As measured, Cs (enthalpy of sublimation to atoms) is found to have a cohesive energy of 77.6 kJ/mol.

Lu (atomisation enthalpy at 298.15 K, 298 K) was studied experimentally, and its cohesive energy equals 427.6 kJ/mol.

As measured, Ru (hcp, standard enthalpy of atomisation, 298 K) is found to have a cohesive energy of 651 kJ/mol.

As measured, Mo (sublimation enthalpy at 298 K, 298 K) is found to have a cohesive energy of 659 kJ/mol.

Cr (standard enthalpy of atomisation at 298 K, 298 K) was studied experimentally, and its cohesive energy equals 396.6 kJ/mol.

As measured, Li (sublimation enthalpy to atoms) is found to have a cohesive energy of 159.3 kJ/mol.

Mn (atomization enthalpy at 298.15 K, not 0 K, 298.15 K) was studied experimentally, and its cohesive energy equals 279.1 kJ/mol.

As measured, Al (enthalpy of atomisation at 298 K, 298 K) is found to have a cohesive energy of 329.3 kJ/mol.

Os was studied experimentally, and its cohesive energy equals 783 kJ/mol.

BeO (enthalpy of atomisation at 298.15 K, 298 K) was studied experimentally, and its cohesive energy equals 1183.1 kJ/mol.

Nb (atomisation enthalpy at 25 C, 298 K) was studied experimentally, and its cohesive energy equals 721.3 kJ/mol.

As measured, Ga (sublimation enthalpy to monatomic gas at 298 K, 298 K) is found to have a cohesive energy of 277 kJ/mol.

Ca (Fm-3m, fcc, sublimation enthalpy) was studied experimentally, and its cohesive energy equals 178 kJ/mol.

As measured, Bi (enthalpy of formation of gaseous atoms at 298 K, 298 K) is found to have a cohesive energy of 207 kJ/mol.

Na (atomisation enthalpy at 298 K, 298 K) was studied experimentally, and its cohesive energy equals 107 kJ/mol.

Pb (heat of sublimation at 25 C, 298 K) was studied experimentally, and its cohesive energy equals 200 kJ/mol.

Mg (standard enthalpy of atomisation, 298 K) was studied experimentally, and its cohesive energy equals 150 kJ/mol.

As measured, Pa (atomisation enthalpy) is found to have a cohesive energy of 570 kJ/mol.

As measured, Sm (atomization enthalpy at 298.15 K, not 0 K, 298.15 K) is found to have a cohesive energy of 207 kJ/mol.

Pb (atomisation enthalpy at 298 K, from standard state, 298 K) was studied experimentally, and its cohesive energy equals 195.2 kJ/mol.

As measured, Hf (atomisation enthalpy) is found to have a cohesive energy of 619.2 kJ/mol.

Rh (enthalpy of atomization at 298 K, 298 K) was studied experimentally, and its cohesive energy equals 577 kJ/mol.

As measured, Se (standard sublimation enthalpy, 298 K) is found to have a cohesive energy of 227.2 kJ/mol.

Ru was studied experimentally, and its cohesive energy equals 638.7 kJ/mol.

Po (sublimation enthalpy at 298 K, 298 K) was studied experimentally, and its cohesive energy equals 147 kJ/mol.

As measured, Ba (enthalpy of sublimation or atomization) is found to have a cohesive energy of 176 kJ/mol.

Y was studied experimentally, and its cohesive energy equals 423.6 kJ/mol.

MnO2 (atomisation enthalpy at 298 K, 298.15 K) was studied experimentally, and its cohesive energy equals 1299.1 kJ/mol.

As measured, Sr (enthalpy of atomization) is found to have a cohesive energy of 165 kJ/mol.

P (standard enthalpy of atomization, not 0 K, 298 K) was studied experimentally, and its cohesive energy equals 332.2 kJ/mol.

As measured, Ir (enthalpy of atomisation at 298 K, 298 K) is found to have a cohesive energy of 669 kJ/mol.

Mg (heat of sublimation) was studied experimentally, and its cohesive energy equals 147.2 kJ/mol.